Reported measurements

Task: give the experimental result for La2CuO4 (297 K).
Answer: elastic constant C11 172 GPa